[measured] NiF2 (P42/mnm, rutile, four bonds to shared edges, for Ni-F): bond length = 2.018 Å
[measured] SiO2 (C2/c, coesite, for Si-O): bond length = 1.61 Å
[measured] C (Fd-3m, diamond, for C-C, 298 K): bond length = 1.544 Å
[measured] InN (F-43m, zincblende, for In-N): bond length = 2.16 Å
[measured] Na2Fe(CN)5(NO)(H2O)2 (Pnnm, within nitrosyl group, for N-O): bond length = 1.13 Å
[measured] PdPS (Pbcn, PdPS type, orthorhombic, for P-S): bond length = 2.11 Å
[measured] Tl (Im-3m, bcc, for Tl-Tl): bond length = 3.36 Å
[measured] CdSe (P63mc, wurtzite, average of bond distances, for Cd-Se): bond length = 2.63 Å
[measured] LaGa2 (AlB2 type, for Ga-Ga): bond length = 2.51 Å
[measured] TiO2 (P42/mnm, rutile, for Ti-O, 1173 K): bond length = 1.962 Å
[measured] SiO2 (for Si-O): bond length = 1.61 Å
[measured] CaS (Fm-3m, rocksalt, for Ca-S): bond length = 2.8 Å
[measured] KH2PO4 (tetragonal, for O-H): bond length = 1.085 Å
[measured] SnS (Pnma, α, B29, for Sn-S): bond length = 2.63 Å
[measured] LaCrO3 (perovskite, average over octahedron, for Cr-O): bond length = 1.97 Å
[measured] Ge (amorphous, for Ge-Ge): bond length = 2.47 Å
[measured] SiO2 (α-quartz, shorter of two Si-O bonds, for Si-O): bond length = 1.606 Å
[measured] Ba2CuF6 (equatorial, for Cu-F): bond length = 1.85 Å
[measured] Ba5Ta4O15 (P-3m1, shortest of several Ba-O distances, for Ba-O): bond length = 2.64 Å
[measured] MgF2 (P42/mnm, rutile, four equatorial bonds of octahedron, for Mg-F): bond length = 1.998 Å
[measured] Na2Pt(CN)4Br2(H2O)2 (Pnma, for C-N): bond length = 1.156 Å
[measured] BaTiO3 (perovskite, for Ba-O): bond length = 2.8 Å
[measured] BaIrO3 (C2/c, powder, 6H, mean of Ir2O6 face-sharing octahedron, for Ir-O): bond length = 2.16 Å
[measured] Sc (P63/mmc, hcp, six shorter contacts of distorted hcp, for Sc-Sc, 298 K): bond length = 3.25 Å